| compound | Curie temperature [°C], measured |
|---|---|
| Fe7Se8 (B8_1 type with ordered vacancies) | 187 |
| BaFe12O19 (approximate, sintered ferrite magnets) | 450 |
| Fe0.512Ni0.488 (50Ni-Fe wt%) | 500 |
| Mg1.0133Fe1.98V0.0067O4 (Fd-3m, ceramic, spinel, slowly cooled at 10 C/h) | 350 |
| Fe7Se8 | 170 |
| Fe0.96Os0.04 | 725 |
| Ni0.8051Fe0.1587Mo0.0159Cr0.0203 | 411 |
| Ni0.5Fe0.5 (nominal 50/50 commercial-type soft magnetic alloy) | 480 |
| Sr2CrWO6 (ordered perovskite) | 180 |
| Ni0.98Al0.02 | 293 |
| MnBi (film, high-temperature phase, NiAs type, quenched high-temperature phase) | 180 |
| Fe2O3 (γ, defect spinel) | 591 |
| Fe (α) | 771 |
| Fe0.75Pt0.25 (cubic) | 80 |
| Mg1.5FeV0.5O4 (Fd-3m, spinel, quenched from 850 C) | 50 |
| Fe3Al (BiF3 type (D03)) | 500 |
| Fe1.9Cr1.1O4 (Fd-3m, spinel) | 200 |
| MnSb | 320 |
| MgGa0.1Fe1.9O4 (Fd-3m, polycrystal, spinel, quenched) | 345 |
| Fe0.64Ni0.32Co0.04 | 230 |
| Mn5Ge3 | 40 |
| Fe73Co27 | 940 |
| (Fe0.8Co0.2)90Zr10 (amorphous) | 347 |
| Fe96.8Si3.2 (crystalline alloy) | 730 |
| CaFe4O7 (polycrystal, applied field 8 kOe) | 130 |
| Fe2O3 (γ, above the phase transition at 400 °C) | 600 |
| Co | 1131 |
| Fe0.65Ni0.35 | 232 |
| Ni3Fe (awaruite) | 620 |
| YFeO3 (weak ferromagnet, canted spins) | 369.9 |
| Gd2Fe14B (tetragonal) | 386 |
| Fe3C (Pnma, cementite, nominal 25 at% C, synthesised at 1 GPa) | 186 |